Reported measurements

When IrSb3 (skutterudite, lattice part, approximate, 298 K) is measured, the thermal conductivity is 16 W/(m K).

When MgO (Fm-3m, periclase, 366.5 K) is measured, the thermal conductivity is 38 W/(m K).

Researchers measured BeO (hexagonal, 311 K) and found that its thermal conductivity is 209 W/(m K).

When TiO1.04 (77 K) is measured, the thermal conductivity is 7.1 W/(m K).

When Nb (polycrystal, annealed, 1273 K) is measured, the thermal conductivity is 66 W/(m K).

Researchers measured Fe2O3 (R-3c, haematite, in the basal plane, 298 K) and found that its thermal conductivity is 14.8 W/(m K).

When Th (100 K) is measured, the thermal conductivity is 59.9 W/(m K).

When BN (ceramic, 298 to 373 K) is measured, the thermal conductivity is 60 W/(m K).

Researchers measured YBa2Cu3O7 (melt-growth-processed bulk, in the basal plane, 77 K) and found that its thermal conductivity is 20 W/(m K).

Researchers measured Nb (173 K) and found that its thermal conductivity is 53.3 W/(m K).

Researchers measured TiN (293 K) and found that its thermal conductivity is 28.9 W/(m K).

When Fe0.995Pt0.005Si2 (β, n-type, 755 K) is measured, the thermal conductivity is 4.59 W/(m K).